Experimental results

By experiment, one obtains for Cu (extrapolated to the melting point, 1357 K) a mean surface energy of 1.72 J/m².
Measurements on Pb (generally measured just below melting point) yield a mean surface energy of 0.56 J/m².
By experiment, one obtains for Co (in hydrogen, 1627 K) a mean surface energy of 1.97 J/m².
Measurements on Cr (1973 K) yield a mean surface energy of 2.09 J/m².
Measurements on Pt (solid/vapour, average over faces, 1584 K) yield a mean surface energy of 2.34 J/m².
Measurements on Sn (496 K) yield a mean surface energy of 0.685 J/m².
Measurements on Al (solid, extrapolated to melting point, 933 K) yield a mean surface energy of 1.08 J/m².
By experiment, one obtains for W (solid-vapor surface) a mean surface energy of 2.8 J/m².
Measurements on Cu (in helium, 1006 K) yield a mean surface energy of 1.72 J/m².
Measurements on Al (at the melting point) yield a mean surface energy of 1.08 J/m².
By experiment, one obtains for Al (Fm-3m, fcc) a mean surface energy of 1.14 J/m².
Measurements on ZrO2 (amorphous, surface in air) yield a mean surface energy of 0.5 J/m².